Experiment gives SiC (ceramic, HIPed, B and C sintering additives, 298 K) a Poisson's ratio of 0.15.
Experiment gives Mo (Im-3m, polycrystal, bcc) a Poisson's ratio of 0.295.
Experiment gives CaAl2Si2O8 (anorthite, average over crystal directions, 298 K) a Poisson's ratio of 0.29.
Experiments find that Sn (polycrystal, bct, Voigt average from single-crystal elastic constants) has a Poisson's ratio of 0.35.
Experiment gives Nb2O5 (film, dual ion beam sputtered) a Poisson's ratio of 0.22.
Experiment gives Tb (α, 298 K) a Poisson's ratio of 0.261.
Experiments find that Ti (polycrystal, 298 K) has a Poisson's ratio of 0.36.
Experiments find that SiO2 (amorphous, fused silica) has a Poisson's ratio of 0.172.